Laboratory data

TlCrSe2 (powder) was studied experimentally, and its Curie-Weiss temperature equals 130 K.

As measured, NdCoSi2 (Cmcm, CeNiSi2 type) is found to have a Curie-Weiss temperature of -28 K.

UNi2 (P63/mmc, MgZn2 type) was studied experimentally, and its Curie-Weiss temperature equals 45 K.

As measured, V3O5 (monoclinic, low-temperature, below the 430 K transition) is found to have a Curie-Weiss temperature of -338 K.

PuSb was studied experimentally, and its Curie-Weiss temperature equals 90 K.

As measured, MnCrO3 (ilmenite type, triclinic, fit above 130 K) is found to have a Curie-Weiss temperature of -380 K.

As measured, Co2TiO4 (Fd-3m, ceramic, spinel, Curie-Weiss fit 77 to 300 K) is found to have a Curie-Weiss temperature of -130 K.

MnS (F-43m, ZnS type (zincblende)) was studied experimentally, and its Curie-Weiss temperature equals -980 K.

As measured, Gd3Co is found to have a Curie-Weiss temperature of 159 K.

CoF2 (P42/mnm, rutile) was studied experimentally, and its Curie-Weiss temperature equals -53 K.

As measured, PrRu2Ge2 is found to have a Curie-Weiss temperature of 27 K.

Ti2FeRh5B2 (P4/mbm, fit above 250 K) was studied experimentally, and its Curie-Weiss temperature equals 200 K.